Measurements on PrRh4Sb8Sn4 (Im-3, filled skutterudite) yield a unit cell of a = 9.267 Å.